compound, source, thermal conductivity [W/(m K)]
"Si3N4 (ceramic, sintered with non-oxide additives)", experimental, 101.5
"B (polycrystal, 600 K)", experimental, 11
Sn (500 K), experimental, 60
Ti (273 to 373 K), experimental, 15.1
Pb (298 K), experimental, 35.33
"Fe2O3 (hematite, average of literature measurements, mostly 20-35 C, 298 K)", experimental, 12.8
"Ba6Dy2Al4O15 (ceramic, monoclinic, about 96% dense, from diffusivity with calculated heat capacity, 1073 K)", experimental, 1.08
Si3N4 (manufacturer's data), experimental, 70